Lanthanum tribromide (LaBr3) has a wider band gap (5.3 eV) than Hg3Te2Br2 (2.7 eV).